Experimental results

As measured, CuIn0.24Ga0.76Se2 (film, grown by three-stage process) is found to have an optical gap of 1.4 eV.